Q: What unit cell has been measured for Pr2O3 (P-3m1, La2O3 type)?
A: a = 3.86 Å, c = 6.018 Å.

Q: What unit cell has been measured for Cu4SnS6 (R-3m)?
A: a = 3.739 Å, c = 32.941 Å.

Task: give the experimental result for Na0.424K0.03Ca0.546Al1.546Si2.454O8 (powder, low plagioclase (labradorite), natural crystal).
Answer: unit cell a = 8.176 Å, b = 12.857 Å, c = 7.109 Å

Q: What unit cell has been measured for TeO2 (P41212, tetragonal)?
A: a = 4.81 Å, c = 7.613 Å.

Task: give the experimental result for Cd3P2 (P42/nmc, D5_9 type).
Answer: unit cell a = 8.77 Å, c = 12.3 Å

Q: What unit cell has been measured for ZnS (F-43m, zinc blende)?
A: a = 5.403 Å.

Task: give the experimental result for BaFe12O19 (P63/mmc, M-type hexaferrite, bulk, flux grown).
Answer: unit cell a = 5.88 Å, c = 23.19 Å

Q: What unit cell has been measured for Na4Bi(SO4)3Cl (P63/m, aiolosite, apatite type)?
A: a = 9.626 Å, c = 6.88 Å.

Q: What unit cell has been measured for Sn24P19.3Br3.14I4.86 (clathrate-I)?
A: a = 10.911 Å.

Task: give the experimental result for Sr4Gd6Si6O24(OH)2 (apatite, hydrothermally synthesized).
Answer: unit cell a = 9.53 Å, c = 7 Å

Task: give the experimental result for Pr5Ni6In11.
Answer: unit cell a = 14.579 Å, b = 14.579 Å, c = 4.4 Å

Q: What unit cell has been measured for Al2Si4N6O2 (β)?
A: a = 7.663 Å.

Q: What unit cell has been measured for Si3N4 (powder, β, 293 K)?
A: a = 7.602 Å, c = 2.907 Å.

Q: What unit cell has been measured for V2GeC (MAX phase)?
A: a = 3 Å, c = 12.25 Å.

Q: What unit cell has been measured for NaN3 (R-3m, F5_1 type)?
A: a = 3.64 Å, c = 15.2 Å.

Task: give the experimental result for Na2OsF6 (powder, β, orthorhombic).
Answer: unit cell a = 5.8 Å, b = 4.5 Å, c = 10.14 Å